Laboratory data

Task: give the experimental result for TlSbS2 (weissbergite, triclinic cell not reduced).
Answer: unit cell a = 11.8 Å, b = 6.4 Å, c = 6.1 Å